CsNdNb2O7 is characterized by a band gap of 3.64 eV. Cs3Bi has a 0.5 eV band gap. The conduction band of CsCdInTe3 lies 1.78 eV above its valence band. Another example is CdCr2S4, with a band gap of around 1.6 eV.